SiC (6H) | measured | elastic constant C33 553 GPa
SiO2 (quartz, adiabatic, 298 K) | measured | elastic constant C33 108 GPa
CdS (298 K) | measured | elastic constant C33 95 GPa
LiGaO2 (orthorhombic, point group mm2) | measured | elastic constant C33 140 GPa
Mg (298 K) | measured | elastic constant C33 62 GPa
AlN (film, sputtered c-axis-oriented polycrystalline film) | measured | elastic constant C33 410 GPa
In (tetragonal, adiabatic, 300 K) | measured | elastic constant C33 45 GPa
C (P63/mmc, graphite) | measured | elastic constant C33 41 GPa
GaS | measured | elastic constant C33 36 GPa
Te (P3121, trigonal, adiabatic) | measured | elastic constant C33 72 GPa
CaMgSi2O6 (diopside) | measured | elastic constant C33 240 GPa
LiIO3 (α, 293 K) | measured | elastic constant C33 57 GPa